Values from experiment

Task: give the experimental result for Cr2AlC (298 K).
Answer: thermal conductivity 23 W/(m K)

Task: give the experimental result for Ti (1600 K).
Answer: thermal conductivity 29 W/(m K)

Task: give the experimental result for Mg (hcp, room temperature or 0-100 C mean).
Answer: thermal conductivity 157 W/(m K)

Q: What thermal conductivity has been measured for SiO2 (α, along c, 300 K)?
A: 12 W/(m K).

Q: What thermal conductivity has been measured for Al2SiO4F2 (topaz, along c)?
A: 17.7 W/(m K).

Task: give the experimental result for Pb (pure, 291 K).
Answer: thermal conductivity 34.8 W/(m K)

Task: give the experimental result for K0.66Sn4.82Bi11.18Se22 (polycrystal, approximate value, heavily self-doped n-type ingot, 298 K).
Answer: thermal conductivity 1.5 W/(m K)

Q: What thermal conductivity has been measured for LaCrO3 (ceramic, approximate typical value, dense, fine-grained, 1773 K)?
A: 3.6 W/(m K).

Task: give the experimental result for Sn (373 K).
Answer: thermal conductivity 58.9 W/(m K)

Task: give the experimental result for Ag (99.99+% pure, 103 K).
Answer: thermal conductivity 449 W/(m K)

Q: What thermal conductivity has been measured for Si0.7Ge0.3 (n-type, doped thermoelectric alloy, 600 K)?
A: 4.19 W/(m K).

Task: give the experimental result for Si (300 K).
Answer: thermal conductivity 143 W/(m K)

Q: What thermal conductivity has been measured for CeO2 (ceramic, not fully dense, bulk density 6.20 g/cm3, 311 K)?
A: 11.5 W/(m K).

Q: What thermal conductivity has been measured for TiO2 (polycrystal, sample density 4157 kg/m3, 1200 K)?
A: 3.28 W/(m K).

Q: What thermal conductivity has been measured for SnSe (hole-doped with Na, total, approximate, along b, 300 K)?
A: 1.65 W/(m K).

Q: What thermal conductivity has been measured for As2S3 (amorphous, 300 K)?
A: 0.17 W/(m K).

Q: What thermal conductivity has been measured for Ti (33 K)?
A: 11.4 W/(m K).

Task: give the experimental result for Bi (solid metal).
Answer: thermal conductivity 7.04 W/(m K)

Q: What thermal conductivity has been measured for Al2O3 (along 60 degrees from hexagonal axis, 100 K)?
A: 450 W/(m K).

Task: give the experimental result for Sr4Eu4Ga16Ge30 (Pm-3n, type-I clathrate, 298 K).
Answer: thermal conductivity 1.3 W/(m K)

Task: give the experimental result for Zn (473 K).
Answer: thermal conductivity 105.83 W/(m K)

Task: give the experimental result for Pb (600 K).
Answer: thermal conductivity 31.3 W/(m K)

Q: What thermal conductivity has been measured for Cu (pure, 293 K)?
A: 393 W/(m K).

Q: What thermal conductivity has been measured for Cu0.169Ni0.831 (composition converted from wt%, 293 K)?
A: 25.5 W/(m K).